Table 3. Bandgap of some solids
Material	E_g (eV)
V₅O₉	0.2
V₄O₇	0.15